{"formula": "Ba6Yb2Al4O15 (theoretical full density)", "source": "measured", "density [g/cm³]": 5.84}
{"formula": "Na0.76Ca0.24Al1.24Si2.76O8 (plagioclase, twinned natural crystal, treated as monoclinic)", "source": "measured", "density [g/cm³]": 2.64}
{"formula": "Al2O3 (corundum (ruby))", "source": "measured", "density [g/cm³]": 4}
{"formula": "KCl (solid at melting point, 1044 K)", "source": "measured", "density [g/cm³]": 1.83}
{"formula": "Lu3Al5O12 (Ce-doped)", "source": "measured", "density [g/cm³]": 6.67}
{"formula": "Mg3P2 (Mn2O3 type)", "source": "measured", "density [g/cm³]": 2.058}
{"formula": "Al2SiO4F2 (Pnma, topaz, specific gravity, colourless natural gem)", "source": "measured", "density [g/cm³]": 3.56}
{"formula": "ZrO2 (baddeleyite, natural mineral, 95.2 wt% ZrO2)", "source": "measured", "density [g/cm³]": 5.739}
{"formula": "Li2SiO3", "source": "measured", "density [g/cm³]": 2.48}
{"formula": "K4P2O7(H2O)3 (P21/c)", "source": "measured", "density [g/cm³]": 2.29}
{"formula": "AgPb3MnSb5S12 (uchucchacuaite, orthorhombic, calculated from X-ray cell)", "source": "measured", "density [g/cm³]": 5.61}
{"formula": "Na4Al3Si3O12Cl (sodalite, specific gravity, natural mineral)", "source": "measured", "density [g/cm³]": 2.24}